Ta2O5 (film, wet anodized film) | lab-measured | breakdown field 6 MV/cm
Al2O3 (ceramic, 99.6% alumina, 1.28 mm thick) | lab-measured | breakdown field 0.18 MV/cm
SiO2 (quartz, average of several sources, depends on thickness and test geometry, 298 K) | lab-measured | breakdown field 6 MV/cm
SiC (6H, 300 K) | lab-measured | breakdown field 4 MV/cm
KMg3(AlSi3O10)F2 (fluorophlogopite, synthetic mica) | lab-measured | breakdown field 1.18 MV/cm
PbZrO3 (polycrystal, dc, 0% porosity, 0.016 cm thick, 293 K) | lab-measured | breakdown field 0.079 MV/cm
KAl2(AlSi3O10)(OH)2 (muscovite, natural sheet without iron oxide spots) | lab-measured | breakdown field 2.08 MV/cm
Al2O3 (R-3c, sapphire, 300 K) | lab-measured | breakdown field 0.64 MV/cm
Ta2O5 (film, anodic 2200 A film, evaporated Pd counterelectrode, onset of current increase) | lab-measured | breakdown field 4.09 MV/cm
SiO2 (amorphous, film, electron-beam evaporated, on GaN) | lab-measured | breakdown field 1.8 MV/cm
KBr (along [100], 300 K) | lab-measured | breakdown field 0.7 MV/cm
SiO2 (amorphous, film, 25 nm gate oxide grown on SIMOX silicon) | lab-measured | breakdown field 11.5 MV/cm